{"formula": "BeO", "source": "experimental", "refractive index": 1.73}
{"formula": "Tb3Ga5O12 (Ia-3d, at 1064 nm, garnet)", "source": "experimental", "refractive index": 1.954}
{"formula": "Be3Al2(SiO3)6 (at 590 nm, beryl, along c)", "source": "experimental", "refractive index": 1.557}
{"formula": "NH3OHCr(SO4)2(H2O)12 (at 589 nm, alum)", "source": "experimental", "refractive index": 1.4863}